{"formula": "MnBO3H (sussexite, calculated from unit cell)", "source": "experimental", "density [g/cm³]": 3.432}
{"formula": "SiO2 (quartz, brown (smoky) quartz variety)", "source": "experimental", "density [g/cm³]": 2.65}
{"formula": "Fe(OH)2 (298 K)", "source": "experimental", "density [g/cm³]": 3.4}
{"formula": "NaBr (cubic, 300 K)", "source": "experimental", "density [g/cm³]": 3.202}